Reported measurements

| composition | work function [eV], measured |
|---|---|
| Ag (polycrystal or average over low-index faces) | 4.6 |
| Os ((10-10) face) | 5.3 |